Reported measurements

Researchers measured CdTe ((110) face, 1x1 surface) and found that its ionisation energy is 5.79 eV.

Researchers measured CdSe (P63mc, (110) face, wurtzite) and found that its ionisation energy is 6.62 eV.